Measured properties

According to lab measurements, Fe2N (298 K) has a heat capacity of 70.6 J/(mol K).

In the laboratory, NiS (millerite, 298 K) shows a heat capacity of 47.12 J/(mol K).

According to lab measurements, Ca (291 K) has a heat capacity of 25.2 J/(mol K).

In the laboratory, Ir (Fm-3m, fcc, 298 K) shows a heat capacity of 24.9 J/(mol K).

In the laboratory, Al2SiO5 (andalusite, 295 K) shows a heat capacity of 123 J/(mol K).

In the laboratory, Mg (mean over 0 to 100 C, 273 to 373 K) shows a heat capacity of 25.5 J/(mol K).

In the laboratory, Na2CO3 shows a heat capacity of 121 J/(mol K).

According to lab measurements, Mo2N (298.15 K) has a heat capacity of 63.85 J/(mol K).

According to lab measurements, CdS (300 K) has a heat capacity of 50.6 J/(mol K).

In the laboratory, Sb2O3 (298 K) shows a heat capacity of 101.25 J/(mol K).

In the laboratory, Mg (298.15 K) shows a heat capacity of 24.8 J/(mol K).

In the laboratory, Zn (typical value, moderate temperatures) shows a heat capacity of 25 J/(mol K).

According to lab measurements, V2O5 (Pmmn, shcherbinaite, 298 K) has a heat capacity of 127.74 J/(mol K).

In the laboratory, Mg2SiO4 (olivine, 298 K) shows a heat capacity of 118 J/(mol K).

In the laboratory, Au (300 K) shows a heat capacity of 25.35 J/(mol K).

In the laboratory, Pt (mean over temperature range, 273 to 373 K) shows a heat capacity of 26.4 J/(mol K).

In the laboratory, Ag (mean value, about room temperature to 100 C) shows a heat capacity of 25.7 J/(mol K).

According to lab measurements, TlBr (Pm-3m, B2, 298.15 K) has a heat capacity of 50.5 J/(mol K).

According to lab measurements, Ge (high purity, 298.15 K) has a heat capacity of 23.39 J/(mol K).

According to lab measurements, Fe3Se4 (just below heat-capacity peak near 307 K, 297.63 K) has a heat capacity of 220 J/(mol K).

According to lab measurements, Fe0.879Si0.121 (6.5 wt% Si, 304 K) has a heat capacity of 28.1 J/(mol K).

In the laboratory, CaSO4(H2O)2 (gypsum, mean over range, 273 to 373 K) shows a heat capacity of 187 J/(mol K).

In the laboratory, Pd (face-centered cubic, 298 K) shows a heat capacity of 26 J/(mol K).

In the laboratory, Tl (273 K) shows a heat capacity of 26.8 J/(mol K).

According to lab measurements, InP has a heat capacity of 45.44 J/(mol K).

According to lab measurements, Fe (mean over 0 to 100 C, 273 to 373 K) has a heat capacity of 26 J/(mol K).

According to lab measurements, MnTe (298 K) has a heat capacity of 72.3 J/(mol K).

In the laboratory, ThOSe (P4/nmm, PbFCl type, 300 K) shows a heat capacity of 72.75 J/(mol K).

In the laboratory, Cd (mean over the range, 273 to 373 K) shows a heat capacity of 25.9 J/(mol K).

According to lab measurements, Ca3SiO5 (298.16 K) has a heat capacity of 171.8 J/(mol K).

According to lab measurements, MgS (niningerite, 298 K) has a heat capacity of 45.564 J/(mol K).

According to lab measurements, Ca(PO3)2 (298 K) has a heat capacity of 145.1 J/(mol K).